HgSe (semimetal) by measurement -> gap (negative if inverted) -0.06 eV
Cd3As2 (tetragonal) by measurement -> gap (negative if inverted) -0.1 eV
HgSe (F-43m, zincblende, 4.2 K) by measurement -> gap (negative if inverted) -0.27 eV
Cd3As2 (I41cd, α, tetragonal, inverted gap, 77 K) by measurement -> gap (negative if inverted) -0.09 eV
HgTe (F-43m, zincblende, bulk, inverted band structure, approximate, 295 K) by measurement -> gap (negative if inverted) -0.15 eV
Cd3As2 (low temperature, end point of alloy series) by measurement -> gap (negative if inverted) -0.1 eV
HgTe by measurement -> gap (negative if inverted) -0.3 eV
Sn (Fd-3m, gray (diamond), estimated for 0 K, 0 K) by measurement -> gap (negative if inverted) -0.41 eV
HgTe (F-43m, zincblende, 300 K) by measurement -> gap (negative if inverted) -0.141 eV